composition, source, saturation magnetisation [T]
"Ni80Fe20 (Fm-3m, fcc, 290 K)", experimental, 1.01